Reported measurements

Task: give the experimental result for H2O (hexagonal ice, thermodynamic, from measured expansion, bulk modulus and heat capacity, 257 K).
Answer: Grüneisen parameter 0.58

Q: What Grüneisen parameter has been measured for NaBr (298 K)?
A: 1.6.

Q: What Grüneisen parameter has been measured for Mg2SiO4 (forsterite, 1000 K)?
A: 1.1.

Q: What Grüneisen parameter has been measured for Ni?
A: 1.9.

Q: What Grüneisen parameter has been measured for Th?
A: 1.3.

Task: give the experimental result for Co (close-packed).
Answer: Grüneisen parameter 2

Q: What Grüneisen parameter has been measured for Ne (Fm-3m, fcc)?
A: 2.8.

Task: give the experimental result for Ag (Fm-3m, fcc).
Answer: Grüneisen parameter 2.4

Task: give the experimental result for NaI (Fm-3m, NaCl structure, 298 K).
Answer: Grüneisen parameter 1.7

Task: give the experimental result for Sn.
Answer: Grüneisen parameter 2

Task: give the experimental result for AgSbTe2.
Answer: Grüneisen parameter 2

Q: What Grüneisen parameter has been measured for KI (283 K)?
A: 1.5.

Task: give the experimental result for Fe2O3 (hematite, 298 K).
Answer: Grüneisen parameter 2

Task: give the experimental result for Nb (at normal volume (V/V0 = 1)).
Answer: Grüneisen parameter 1.7

Task: give the experimental result for TiO2 (P42/mnm, rutile, thermal, from Hill average bulk modulus, 298 K).
Answer: Grüneisen parameter 1.7

Task: give the experimental result for Be (derived from tabulated expansion, bulk modulus, density and specific heat).
Answer: Grüneisen parameter 1.4

Task: give the experimental result for Cd.
Answer: Grüneisen parameter 2.2

Q: What Grüneisen parameter has been measured for RbCl (Fm-3m, NaCl structure, thermodynamic, 298 K)?
A: 1.6.

Q: What Grüneisen parameter has been measured for V (bcc)?
A: 1.4.

Task: give the experimental result for Co (derived from expansion, compressibility and heat capacity).
Answer: Grüneisen parameter 1.9

Task: give the experimental result for Ti2O3 (R-3c, α-Al2O3 type (trigonal), from Hill average bulk modulus, 296 K).
Answer: Grüneisen parameter 1.1

Task: give the experimental result for Ga.
Answer: Grüneisen parameter 2

Task: give the experimental result for Rb (bcc).
Answer: Grüneisen parameter 1.5

Q: What Grüneisen parameter has been measured for LiF (Fm-3m, NaCl structure, 298 K)?
A: 1.6.